## CdS (hexagonal (C6v), A band, along c)
Measured results
hole mass: 2.5 m_e

## Si (density-of-states)
Measured results
hole mass: 0.5 m_e